Values from experiment

When Y2Fe17 (P63/mmc, Th2Ni17 type, 6g site, averaged over subspectra, for Fe, 85 K) is measured, the hyperfine field is 32 T.

Researchers measured Fe(OH)2 (for Fe, 4.2 K) and found that its hyperfine field is 20 T.

When K2FeO4 (for Fe, 2.8 K) is measured, the hyperfine field is 14 T.

When BaFe12O19 (P63/mmc, polycrystal, magnetoplumbite, 2b bipyramidal site, for Fe, 298 K) is measured, the hyperfine field is 40 T.

When RbFeF3 (powder, site II, stress-free, for Fe, 81 K) is measured, the hyperfine field is 17 T.

When Fe0.64Ni0.36 (component of multiphase Ni0.25Fe0.75Si2 sample, for Fe, 298 K) is measured, the hyperfine field is 31 T.

When Y3Fe5O12 (Ia-3d, polycrystal, garnet, tetrahedral d site, for Fe, 300 K) is measured, the hyperfine field is 39 T.

Researchers measured Fe2O3 (maghemite (γ), A and B sites unresolved, for Fe, 298 K) and found that its hyperfine field is 50 T.

When PrBa2Cu3O7 (powder, Cu(2) site, widely distributed field, for Cu, 1.2 K) is measured, the hyperfine field is 5 T.

When Gd2Fe14B (site R1, for Gd, 4.2 K) is measured, the hyperfine field is 15 T.

When HoCo12B6 (R-3m, powder, SrNi12B6 type, 18h site, dilute 57Fe dopant on Co site, for Fe, 4.2 K) is measured, the hyperfine field is 16 T.

Researchers measured Fe0.2TaS2 (for Fe) and found that its hyperfine field is 8 T.

When Gd2Co14B (B site, transferred field at maximum signal intensity (domain walls), for B) is measured, the hyperfine field is 1.5 T.

Researchers measured Fe (dilute impurity in iron host, for Sb) and found that its hyperfine field is 23 T.

When Fe2.49Mg0.27O4 (powder, maghemite, tetrahedral A site, for Fe, 20 K) is measured, the hyperfine field is 51 T.

Researchers measured MgFe2O4 (Fd-3m, ceramic, spinel, octahedral [B] site, bulk value, inversion degree 0.91, for Fe, 3 K) and found that its hyperfine field is 53 T.